Values from experiment

[measured] SiO2 (P42/mnm, stishovite, 298 K): volume thermal expansion coefficient = 18 10⁻⁶/K
[measured] MgO (periclase, 1000 K): volume thermal expansion coefficient = 45 10⁻⁶/K
[measured] NiF2: volume thermal expansion coefficient = 23 10⁻⁶/K
[measured] P (white, 293 K): volume thermal expansion coefficient = 370 10⁻⁶/K
[measured] PbTiO3 (powder, tetragonal perovskite, mean up to the Curie temperature, 298 to 763 K): volume thermal expansion coefficient = -20 10⁻⁶/K
[measured] Pb5(PO4)3F (P21/c, β, monoclinic apatite, 1123 to 1173 K): volume thermal expansion coefficient = 165 10⁻⁶/K
[measured] KTaO3 (cubic, 450 K): volume thermal expansion coefficient = 21 10⁻⁶/K
[measured] CaAl2Si2O8 (anorthite, 673 K): volume thermal expansion coefficient = 12 10⁻⁶/K
[measured] Ag2Se (P212121, orthorhombic, 295 to 373 K): volume thermal expansion coefficient = 95 10⁻⁶/K
[measured] Sb (273 to 373 K): volume thermal expansion coefficient = 32 10⁻⁶/K
[measured] Zn (473 K): volume thermal expansion coefficient = 104 10⁻⁶/K
[measured] AgCl (Fm-3m, rock salt, 295 K): volume thermal expansion coefficient = 105 10⁻⁶/K
[measured] Al2SiO5 (kyanite, natural sample, 298 to 1073 K): volume thermal expansion coefficient = 26 10⁻⁶/K
[measured] CuBr (293 to 423 K): volume thermal expansion coefficient = 56 10⁻⁶/K
[measured] Th (three times linear coefficient): volume thermal expansion coefficient = 34 10⁻⁶/K
[measured] Sm0.9Ca0.1Ba2Cu3O6.8 (powder, 182 to 293 K): volume thermal expansion coefficient = 44 10⁻⁶/K